Reported measurements

InCl3 (monoclinic, 298 K) by measurement -> standard entropy 142 J/(mol K)
CaUO4 (rhombohedral, 298.15 K) by measurement -> standard entropy 121 J/(mol K)
Lu (P63/mmc, hcp, 298 K) by measurement -> standard entropy 51 J/(mol K)
MnS (Fm-3m, alabandite, 298.15 K) by measurement -> standard entropy 78 J/(mol K)
UO2F2 (hexagonal, 298 K) by measurement -> standard entropy 136 J/(mol K)
Mg2V2O7 (298 K) by measurement -> standard entropy 200 J/(mol K)
WO2.96 (298.15 K) by measurement -> standard entropy 75 J/(mol K)
Mg (298 K) by measurement -> standard entropy 33 J/(mol K)
KIO3 (monoclinic) by measurement -> standard entropy 151 J/(mol K)
UO2(NO3)2(H2O)2 (298.15 K) by measurement -> standard entropy 328 J/(mol K)
CrO3 (orthorhombic, 298 K) by measurement -> standard entropy 73 J/(mol K)
(CdSO4)3(H2O)8 (298 K) by measurement -> standard entropy 689 J/(mol K)
FeCr2S4 (daubreelite, 298.15 K) by measurement -> standard entropy 207 J/(mol K)
Sc (hexagonal, 298 K) by measurement -> standard entropy 35 J/(mol K)
NaOH (298.15 K) by measurement -> standard entropy 64 J/(mol K)
Rb2PtCl6 (298 K) by measurement -> standard entropy 406 J/(mol K)